Values from experiment

Cd by measurement -> Young's modulus 49.9 GPa
Mg3Si2O5(OH)4 (chrysotile, natural asbestos fibre, along fibre axis) by measurement -> Young's modulus 162 GPa
Mn (α) by measurement -> Young's modulus 191 GPa
SiC (ceramic, β, hot pressed) by measurement -> Young's modulus 425 GPa
ZnSe by measurement -> Young's modulus 70.3 GPa
Al2O3 (ceramic, 99.7% pure, density 3.9 g/cm3) by measurement -> Young's modulus 350 GPa
Ba6Yb2Al4O15 (ceramic, about 95% dense ceramic, 298 K) by measurement -> Young's modulus 122.6 GPa
MgAl2O4 (Fd-3m, ceramic, spinel, HIP at 1700 C, grain size 17 um) by measurement -> Young's modulus 300 GPa